Values from experiment

Measurements on LaMnO3 (Pnma, orthorhombic perovskite, shortest of three Mn-O distances, for Mn-O, 300 K) yield a bond length of 1.9 Å.

Measurements on Al2.25Nb0.75Ti3 (P-3m1, ω, Al site has slight Ti mixing, for Al-Ti) yield a bond length of 2.6 Å.

By experiment, one obtains for Eu2SiO4 (β-Ca2SiO4 type, mean over 8-coordinated Eu site, for Eu-O) a bond length of 2.6 Å.

Measurements on Ca2MgSi2O7 (P-421m, akermanite, for Mg-O) yield a bond length of 1.9 Å.

Measurements on LiH (Fm-3m, NaCl type, for H-Li) yield a bond length of 2 Å.

By experiment, one obtains for (NH4)2PdCl6 (for Pd-Cl) a bond length of 2.3 Å.

By experiment, one obtains for Yb3Fe5O12 (Ia-3d, garnet, longer of two R-O distances, for Yb-O, 673 K) a bond length of 2.4 Å.

Measurements on NH4N3 (Pmna, N(1)-N(3), first azide ion, for N-N) yield a bond length of 1.2 Å.